Laboratory data

Researchers measured CaSiO3 (wollastonite, 298 K) and found that its formation enthalpy is -1630 kJ/mol.

Researchers measured CaSiO3 (wollastonite, 298.15 K) and found that its formation enthalpy is -1631 kJ/mol.

Researchers measured ZrSiO4 (derived from oxide decomposition equilibrium, 298.15 K) and found that its formation enthalpy is -2024 kJ/mol.

Researchers measured Al2O3 (298 K) and found that its formation enthalpy is -1700 kJ/mol.